Reported measurements

Researchers measured Ni0.801Cr0.199 (for Ni, 1313 to 1548 K) and found that its diffusion prefactor D0 is 1.6 cm²/s.
Researchers measured Si (for Zn, 1253 to 1543 K) and found that its diffusion prefactor D0 is 0.1 cm²/s.
When NaCl (single-vacancy contribution, for Cl, 793 to 1018 K) is measured, the diffusion prefactor D0 is 2.2 cm²/s.
Researchers measured Y (polycrystal, α, for Ag, 1168 to 1453 K) and found that its diffusion prefactor D0 is 0.0054 cm²/s.